Values from experiment

Experiments find that RbH (Fm-3m, rock-salt) has a formation enthalpy of -47.7 kJ/mol. Experiments find that Yb2(SeO3)3 (298 K) has a formation enthalpy of -2780 kJ/mol. Experiments find that Ca3Al2O6(H2O)6 (298 K) has a formation enthalpy of -5548 kJ/mol. Experiment gives LiBO2 (298.15 K) a formation enthalpy of -1032.2 kJ/mol. Experiments find that Mo8O23 (298 K) has a formation enthalpy of -5823.8 kJ/mol. Experiments find that UO2Cl (298.15 K) has a formation enthalpy of -1171.1 kJ/mol. Experiments find that HfF4 has a formation enthalpy of -1932 kJ/mol. Experiments find that SbCl3 (298 K) has a formation enthalpy of -382.17 kJ/mol.